Laboratory data

BeAl2O4 (chrysoberyl) | experimental | unit cell a = 5.488 Å, b = 9.423 Å, c = 4.433 Å
TiSi (TiSi type, Pm2m) | experimental | unit cell a = 4.97 Å, b = 3.62 Å
PtCu3 (Pm-3m, L1_2) | experimental | unit cell a = 3.68 Å
RbBF4 (barite type) | experimental | unit cell a = 9.1 Å, b = 5.63 Å, c = 7.29 Å
Fe0.5Mg0.5Ti2O5 (armalcolite, synthetic) | experimental | unit cell a = 9.752 Å, b = 10.048 Å, c = 3.736 Å
Sm2Fe17N2 (R-3m, Th2Zn17 type) | experimental | unit cell a = 8.732 Å, c = 12.631 Å
Sr6Co5O14.70 (R-3) | experimental | unit cell a = 9.459 Å, c = 12.469 Å
Pb2GeS4 (α, monoclinic) | experimental | unit cell b = 8.86 Å
MgCO3(H2O)3 (orthorhombic) | experimental | unit cell a = 7.68 Å, c = 5.39 Å
Ag16Pb4Sb25As15S72 (jasrouxite) | experimental | unit cell a = 8.292 Å, b = 19.101 Å, c = 19.487 Å
PdMnSb (F-43m, C1b) | experimental | unit cell a = 6.231 Å
CuEr5Pb3Se11 (orthorhombic) | experimental | unit cell b = 13.461 Å